According to lab measurements, Pt (for Pt) has a vacancy formation energy of 135 kJ/mol. According to lab measurements, Cd has a vacancy formation energy of 38 kJ/mol. In the laboratory, Kr (solid, from isobaric specific heat) shows a vacancy formation energy of 7.4 kJ/mol. In the laboratory, Cu shows a vacancy formation energy of 113.1 kJ/mol. In the laboratory, Ni (for Ni) shows a vacancy formation energy of 168 kJ/mol. In the laboratory, Ar (solid, from isobaric specific heat) shows a vacancy formation energy of 7.94 kJ/mol. According to lab measurements, ZnO (near surface, oxygen-annealed (O-rich), for Zn) has a vacancy formation energy of 61.751 kJ/mol.